Experiments find that TiSi2 has a unit cell of a = 8.236 Å, b = 4.773 Å, c = 8.523 Å.
Experiments find that Nb1.3S2 (P63/mmc, 2H) has a unit cell of a = 3.31 Å, c = 12.53 Å.